{"formula": "ZnSe (for Zn-Se)", "source": "experimental", "bond length [Å]": 2.5}
{"formula": "Pu (delta, for Pu-Pu)", "source": "experimental", "bond length [Å]": 3.3}
{"formula": "SrS (Fm-3m, NaCl type, for Sr-S)", "source": "experimental", "bond length [Å]": 3}
{"formula": "Sr2Fe0.9V0.1MoO6 (I4/m, powder, double perovskite, Fe-O(2), 4 bonds per octahedron, for Fe-O, 300 K)", "source": "experimental", "bond length [Å]": 2}
{"formula": "PdSb2 (Pa-3, pyrite type, for Pd-Sb)", "source": "experimental", "bond length [Å]": 2.7}
{"formula": "TeO2 (amorphous, for Te-O)", "source": "experimental", "bond length [Å]": 2}
{"formula": "MgF2 (P42/mnm, rutile, for Mg-F)", "source": "experimental", "bond length [Å]": 2}
{"formula": "KFe3(OH)6(CrO4)2 (average, for Cr-O)", "source": "experimental", "bond length [Å]": 1.6}
{"formula": "V3O5 (P2/c, low-temperature monoclinic, V(11)-O(21), first of three, for V-O, 298 K)", "source": "experimental", "bond length [Å]": 2}
{"formula": "SrHfO3 (perovskite, for Sr-O)", "source": "experimental", "bond length [Å]": 2.9}
{"formula": "Gd0.18Co0.82 (amorphous, film, very thick film, for Co-Gd)", "source": "experimental", "bond length [Å]": 3}
{"formula": "Ba2Cu(OH)6 (tetragonally distorted K2PtCl6 type, four short Cu-OH bonds of Jahn-Teller elongated octahedron, for Cu-O)", "source": "experimental", "bond length [Å]": 2}
{"formula": "Na2SnF6 (P42/mnm, trirutile, for Sn-F)", "source": "experimental", "bond length [Å]": 2}
{"formula": "Nb6Cl15 (terminal Cl linking clusters, for Nb-Cl)", "source": "experimental", "bond length [Å]": 2.6}
{"formula": "Ca3Ag8 (Ca3Ag8 type, cI44, for Ag-Ag)", "source": "experimental", "bond length [Å]": 2.8}
{"formula": "YBa2Cu3O7 (Pmmm, Cu(2)-O(2,3), in CuO2 plane, for Cu-O)", "source": "experimental", "bond length [Å]": 1.9}